PtSc is a metal, with no bandgap. For CePt2Si2, the bandgap is zero.